Values from experiment

compound, source, breakdown field [kV/cm]
Na0.47Bi0.47Ba0.06TiO3 (film), measured, 3310
"(Pb0.87Ba0.1La0.02)(Zr0.68Sn0.24Ti0.08)O3 (ceramic, hot-pressed)", measured, 180
"Pb(Zr0.52Ti0.48)0.98Fe0.02O3 (film, perovskite, 2% Fe acceptor-doped sol-gel film, 0.46 um thick, some embedded porosity)", measured, 400
"SrTiO3 (50 Hz AC, maximum value, 293 K)", measured, 150
Ba0.7Ca0.3TiO3 (ceramic), measured, 150
"BeO (ceramic, 298 K)", measured, 100
"Bi0.52Ba0.33Na0.15Fe0.52Ti0.33Nb0.15O3 (ceramic, average breakdown strength)", measured, 420
"Na0.375Bi0.375Sr0.25Ti0.99Nb0.01O3 (ceramic, perovskite)", measured, 86
"(Bi0.2Na0.2K0.2Ba0.2Ca0.2)TiO3 (ceramic, poorly densified, some volatile loss)", measured, 129
"Ba0.7Sr0.3TiO3 (ceramic, spark plasma sintered, fully dense, fine grains)", measured, 90
Ba0.3Sr0.7TiO3 (ceramic), measured, 140
BaTiO3, measured, 300